Task: give the experimental result for BeO (ceramic, 99.5% BeO, 473 to 773 K).
Answer: linear thermal expansion coefficient 9 10⁻⁶/K

Q: What linear thermal expansion coefficient has been measured for Al2O3 (ceramic, 99.5% purity, 313 to 673 K)?
A: 7.2 10⁻⁶/K.

Task: give the experimental result for BeO.
Answer: linear thermal expansion coefficient 6.7 10⁻⁶/K

Task: give the experimental result for Fe (373 to 1173 K).
Answer: linear thermal expansion coefficient 15.3 10⁻⁶/K

Task: give the experimental result for CaCO3 (R-3c, calcite, along c).
Answer: linear thermal expansion coefficient 25.1 10⁻⁶/K

Task: give the experimental result for HfB2 (mean coefficient).
Answer: linear thermal expansion coefficient 7.5 10⁻⁶/K

Q: What linear thermal expansion coefficient has been measured for Mo (Im-3m, bcc)?
A: 5.43 10⁻⁶/K.

Task: give the experimental result for BeO (ceramic, 99.5% sintered).
Answer: linear thermal expansion coefficient 6.4 10⁻⁶/K

Task: give the experimental result for TaC (mean coefficient).
Answer: linear thermal expansion coefficient 6.3 10⁻⁶/K

Task: give the experimental result for NH4H2PO4 (along c, 213 to 353 K).
Answer: linear thermal expansion coefficient 5.3 10⁻⁶/K

Task: give the experimental result for C (graphite, in the basal plane, 273 K).
Answer: linear thermal expansion coefficient -1.4 10⁻⁶/K

Q: What linear thermal expansion coefficient has been measured for CaF2 (polycrystal, cast)?
A: 21.2 10⁻⁶/K.

Task: give the experimental result for Zn (in the basal plane, 80 K).
Answer: linear thermal expansion coefficient 1.6 10⁻⁶/K

Task: give the experimental result for Al2O3 (ceramic, 99.5% pure, 298 to 773 K).
Answer: linear thermal expansion coefficient 7.6 10⁻⁶/K

Q: What linear thermal expansion coefficient has been measured for Th0.98U0.02O2 (powder, 2 wt% UO2, average lattice expansion, along a)?
A: 9.82 10⁻⁶/K.

Q: What linear thermal expansion coefficient has been measured for Al2O3 (ceramic, 99.9% pure, MgO-doped, <0.1% porosity)?
A: 8 10⁻⁶/K.

Task: give the experimental result for BeO (ceramic, 293 to 1273 K).
Answer: linear thermal expansion coefficient 8.8 10⁻⁶/K

Task: give the experimental result for Pu (Im-3m, ϵ).
Answer: linear thermal expansion coefficient 27.5 10⁻⁶/K

Q: What linear thermal expansion coefficient has been measured for TiO2 (P42/mnm, rutile, in the basal plane, 298 K)?
A: 7.3 10⁻⁶/K.

Q: What linear thermal expansion coefficient has been measured for AlN (ceramic, sintered with Y2O3-CaO additive)?
A: 4.3 10⁻⁶/K.

Task: give the experimental result for U (along c, 600 K).
Answer: linear thermal expansion coefficient 30.7 10⁻⁶/K

Q: What linear thermal expansion coefficient has been measured for Fe (298 to 473 K)?
A: 12.9 10⁻⁶/K.

Task: give the experimental result for Si3N4 (amorphous, film, typical process film, 298 K).
Answer: linear thermal expansion coefficient 2.7 10⁻⁶/K

Q: What linear thermal expansion coefficient has been measured for Mo (99.9% purity)?
A: 5.2 10⁻⁶/K.